Values from experiment

formula	unit cell (lab-measured)
Na (298 K)	a = 4.3 Å
BaCO3 (witherite, synthetic, Pmcn setting)	a = 5.314 Å, b = 8.904 Å, c = 6.43 Å
Li3Hg (Fm-3m, BiF3 type)	a = 6.561 Å
Na2Al2Si3O10(H2O)2 (natrolite)	a = 18.284 Å, b = 18.62 Å, c = 6.592 Å
CaBe2P2O8 (hurlbutite)	a = 8.8 Å, b = 8.29 Å, c = 7.81 Å
BaFe3(AsO4)2(OH)5 (dussertite)	a = 7.4 Å, c = 17.48 Å
Cs2TiCl6 (Fm-3m, K2PtCl6 type)	a = 10.22 Å
(K0.9Na0.06Rb0.05)2(Al1.3Li1.7)2(Al0.64Si3.4)2O20((OH)0.25F0.75)4 (lepidolite 1M)	a = 5.2 Å, b = 9.01 Å, c = 10.09 Å
Na3Ca(CO3)Si3Al3O12(H2O) (cancrinite)	a = 12.75 Å, c = 5.18 Å
TiGe2 (TiSi2 type (C54))	a = 8.594 Å, b = 5.03 Å, c = 8.864 Å
(Fe0.78Mn0.21Mg0.01)3(PO4)2 (sarcopside)	a = 10.437 Å, b = 4.768 Å, c = 6.026 Å
Se5S3 (alpha-selenium type, monoclinic, approximate composition, prepared from S:Se = 2:6)	a = 8.999 Å, b = 9.109 Å, c = 11.55 Å
Li2B12H12 (Pa-3, powder, cubic)	a = 9.577 Å
Ti0.5Ta0.5S2 (hexagonal)	a = 3.34 Å, c = 5.8 Å
Li (Fm-3m, fcc, 77 K)	a = 4.41 Å
ZnMgSi2O6 (orthorhombic pyroxene (enstatite type))	a = 18.201 Å, b = 8.916 Å, c = 5.209 Å